Laboratory data

According to lab measurements, BaTi6Cr2O16(H2O) (redledgeite, I2/m setting) has a unit cell of a = 10.129 Å, b = 2.95 Å, c = 10.135 Å.
According to lab measurements, Na2Ca4Al10Si26O72(H2O)28 (stilbite) has a unit cell of a = 13.64 Å, b = 18.24 Å, c = 11.27 Å.
According to lab measurements, NdP3O9(H2O)5 (monoclinic) has a unit cell of a = 13.954 Å, b = 11.5 Å, c = 7.745 Å.
According to lab measurements, CoRh2Se4 (Cr3S4 type, 298 K) has a unit cell of c = 10.81 Å.
In the laboratory, Ca3Al2O6 (cubic) shows a unit cell of a = 15.22 Å.
According to lab measurements, RbHS (Fm-3m, cubic B1, high-temperature phase above 130 C) has a unit cell of a = 6.92 Å.
According to lab measurements, (NH4)2NiF4 (powder, tetragonal) has a unit cell of a = 4.084 Å, c = 13.79 Å.
In the laboratory, (NH4)2Fe(H2O)6(SO4)2 (mohrite) shows a unit cell of a = 9.17 Å, b = 12.419 Å, c = 6.297 Å.
In the laboratory, BiI3 (R-3, BiI3 type) shows a unit cell of c = 20.68 Å.
According to lab measurements, RbMnF4 (monoclinic, 298 K) has a unit cell of b = 7.776 Å.
In the laboratory, BaSO4 (barite, Pbnm setting, synthetic) shows a unit cell of a = 7.144 Å, b = 8.865 Å, c = 5.445 Å.
In the laboratory, YbB6 (Pm-3m, cubic) shows a unit cell of a = 4.14 Å.
In the laboratory, Pb(AsO3)2 (P312, trigonal) shows a unit cell of a = 4.859 Å, c = 5.481 Å.
According to lab measurements, La0.67Ba0.33MnO3 (ceramic, orthorhombic perovskite) has a unit cell of a = 5.51 Å, b = 7.8 Å, c = 5.53 Å.
According to lab measurements, ZnGa2Te4 (defect chalcopyrite, structure type marked uncertain, 298 K) has a unit cell of a = 5.937 Å, c = 11.87 Å.
In the laboratory, Rb (Im-3m, bcc, 88 K) shows a unit cell of a = 5.6 Å.